{"formula": "InSbSe3 (α, orthorhombic)", "source": "lab-measured", "unit cell": "b = 13.9 Å"}
{"formula": "BiNa3 (P63/mmc, Na3As type)", "source": "lab-measured", "unit cell": "a = 5.45 Å, c = 9.66 Å"}
{"formula": "AmH2 (Fm-3m, fluorite)", "source": "lab-measured", "unit cell": "a = 5.35 Å"}
{"formula": "NaFeBP2O8(H2O)3 (hexagonal)", "source": "lab-measured", "unit cell": "c = 15.93 Å"}
{"formula": "MgSiP2 (I-42d, chalcopyrite, 298 K)", "source": "lab-measured", "unit cell": "a = 5.72 Å"}
{"formula": "Sr0.998La0.002F2.002 (Fm-3m, fluorite)", "source": "lab-measured", "unit cell": "a = 5.78 Å"}
{"formula": "NaSn3Pb15SbTe20 (polycrystal, cubic)", "source": "lab-measured", "unit cell": "a = 6.44 Å"}
{"formula": "Ca3Cr2Si3O12 (Ia-3d, garnet)", "source": "lab-measured", "unit cell": "a = 11.99 Å"}
{"formula": "CaAl2Si6O16(H2O)4 (yugawaralite)", "source": "lab-measured", "unit cell": "a = 6.73 Å, b = 13.95 Å, c = 10.03 Å"}
{"formula": "Ca(UO2)4(SO4)2(OH)6(H2O)6 (rabejacite, orthorhombic, natural mineral)", "source": "lab-measured", "unit cell": "a = 8.73 Å, b = 17.09 Å, c = 15.72 Å"}
{"formula": "UO3 (I41/amd, γ)", "source": "lab-measured", "unit cell": "a = 6.9 Å, c = 19.98 Å"}
{"formula": "Pb10(SiO4)3(SO4)3F2 (apatite)", "source": "lab-measured", "unit cell": "a = 9.88 Å, c = 7.41 Å"}
{"formula": "TlPd3O4 (Fm-3m, cubic)", "source": "lab-measured", "unit cell": "a = 9.58 Å"}
{"formula": "PbTe (300 K)", "source": "lab-measured", "unit cell": "a = 6.45 Å"}
{"formula": "Ca2Al2SiO7 (P-421m, melilite, 298 K)", "source": "lab-measured", "unit cell": "a = 7.69 Å, c = 5.07 Å"}
{"formula": "Cu2ZnSnS4", "source": "lab-measured", "unit cell": "a = 5.46 Å, c = 10.88 Å"}